formula & method & refractive index \\
\hline
BeO (at 190 nm, thin-film databook value) & experiment & 1.82 \\
Al2SiO5 (Pnma, at 589 nm, sillimanite, single average value) & experiment & 1.66 \\